Cu0.756Au0.244 (50 wt% Cu, 293 K) | experimental | resistivity 11.2 μΩ cm
Cu (around room temperature) | experimental | resistivity 1.673 μΩ cm
Tl (printed as conductivity, 273 K) | experimental | resistivity 14.1 μΩ cm
Ta0.15Al0.85 (amorphous, film, sputtered thin film) | experimental | resistivity 190 μΩ cm